LaPd2As2 has no forbidden gap: it is a metal.

YbPd is a metal, with no forbidden gap.

PdSe exhibits a forbidden gap of 0.2 eV.

Pd2SnTm is a metallic conductor, and has no forbidden gap.